{"formula": "In0.83Ga0.17As (298 K)", "source": "experimental", "band gap [eV]": 0.48}
{"formula": "PtO (film, anodic passive film on the metal)", "source": "experimental", "band gap [eV]": 1.3}
{"formula": "In0.49Ga0.51P (lattice matched to GaAs)", "source": "experimental", "band gap [eV]": 1.85}
{"formula": "GaSe (β)", "source": "experimental", "band gap [eV]": 2.1}